Laboratory data

formula, source, unit cell
"PrRh3B2 (P6/mmm, CeCo3B2 type)", experimental, "a = 5.461 Å, c = 3.105 Å"
Mg3P2 (cubic), experimental, a = 12.034 Å
RhSi (MnP type), experimental, b = 3.063 Å
"B13As2 (R-3m, B4C type, rhombohedral, hexagonal axes)", experimental, "a = 6.142 Å, c = 11.892 Å"
Na2ZnP2O7 (P42/n), experimental, "a = 21.771 Å, c = 10.285 Å"
"Zn2CuAu (Fm-3m, Cu2MnAl type)", experimental, a = 6.112 Å
"NiMnO3 (R-3, ilmenite, 298 K)", experimental, a = 4.901 Å
"Ti5Sn3 (P63/mcm, D8_8)", experimental, "a = 8.05 Å, c = 5.45 Å"
Li0.99Sb5.67S9, experimental, "a = 4.085 Å, b = 6.678 Å, c = 14.7 Å"
"(Mn0.9Fe0.1)7Si12 (I-42d, 298 K)", experimental, "a = 5.51 Å, c = 30.464 Å"
CsGa(PO3)4 (cubic), experimental, a = 14.374 Å
Cu2HgSnS4 (tetragonal), experimental, a = 5.575 Å
P4O3S6 (monoclinic), experimental, "a = 6.596 Å, b = 12.289 Å, c = 7.173 Å"
"RbCdCl3 (powder, GdFeO3 type, metastable low-temperature modification)", experimental, c = 7.317 Å
Pb14As6S23 (jordanite), experimental, "a = 8.918 Å, b = 31.899 Å, c = 8.462 Å"
"MnP (distorted NiAs type, 298 K)", experimental, "a = 5.917 Å, b = 5.26 Å, c = 3.173 Å"
"S (α-S9, monoclinic, 173 K)", experimental, "a = 7.902 Å, b = 13.908 Å, c = 16.948 Å"
Hg3Te2UCl6 (monoclinic), experimental, "a = 6.835 Å, b = 7.864 Å, c = 13.632 Å"
"Cu2ZnSiSe4 (orthorhombic, wurtzite-derived)", experimental, c = 6.44 Å
"Ni41Co9Mn31.5Ga18.5 (I4/mmm, polycrystal, D0_22 martensite, 298 K)", experimental, "a = 3.879 Å, c = 6.625 Å"
"Al3(PO4)2(OH)3(H2O)5 (wavellite, orthorhombic)", experimental, "a = 9.621 Å, b = 17.363 Å, c = 6.994 Å"
"Gd1.1Fe9.5Cr2.5 (I4/mmm, polycrystal, ThMn12 type, nominal composition, dominant phase)", experimental, "a = 8.45 Å, c = 4.75 Å"
Bi4Ti3O12 (monoclinic), experimental, "a = 5.45 Å, b = 5.406 Å, c = 32.832 Å"
"Dy2O3 (Ia-3, cubic C-type (bixbyite))", experimental, a = 10.667 Å
"ZrO2 (tetragonal, pseudo-cubic fluorite-type cell)", experimental, "a = 5.074 Å, c = 5.188 Å"
TmBa2Cu3O7 (orthorhombic), experimental, b = 3.881 Å
"Tl2Ba2CaCu2O8 (I4/mmm, Tl-2212, tetragonal I4/mmm)", experimental, "a = 3.856 Å, c = 29.34 Å"
"Ho2Fe17C2.5 (P63/mmc, Th2Ni17 type, C content approximate, 298 K)", experimental, "a = 8.61 Å, c = 8.43 Å"
Y(ClO4)3(H2O)6 (Fm-3m), experimental, a = 11.9 Å
KNa2TbSi8O19(H2O)5 (AV-9), experimental, "a = 23.945 Å, b = 14.019 Å, c = 6.554 Å"
"Li1.06Ni0.5Co0.2Mn0.3O2 (R-3m, powder, synthesised at 920 C)", experimental, "a = 2.872 Å, c = 14.243 Å"
"KI (Fm-3m, sodium chloride structure, 298 K)", experimental, a = 7.05 Å